In the laboratory, LiCl (298 K) shows a heat capacity of 11.5 cal/(mol K). According to lab measurements, FeS (pyrrhotite, iron-rich, 298 K) has a heat capacity of 12.08 cal/(mol K).